Task: give the experimental result for Eu1.1Yb1.9Ga0.9Fe4.1O12 (Ia-3d, film, garnet).
Answer: saturation magnetisation 0.031 T

Task: give the experimental result for LaCo5 (hexagonal).
Answer: saturation magnetisation 0.91 T

Task: give the experimental result for SmFeO3 (weak ferromagnetism of canted antiferromagnet, along easy axis, along a, 298 K).
Answer: saturation magnetisation 0.0084 T

Q: What saturation magnetisation has been measured for Sm0.7Zr0.3(Fe0.8Co0.2)11.5Ti0.5 (I4/mmm, ThMn12 type)?
A: 1.5 T.

Q: What saturation magnetisation has been measured for Y3Ga1.0Fe4.0O12 (Ia-3d, garnet, 293 K)?
A: 0.03 T.

Task: give the experimental result for Fe (crystalline, 0 K).
Answer: saturation magnetisation 2.2 T

Task: give the experimental result for Fe (slow cooled from 1000 C).
Answer: saturation magnetisation 2.1 T

Task: give the experimental result for Fe (film, nanocrystalline, sputtered).
Answer: saturation magnetisation 2.1 T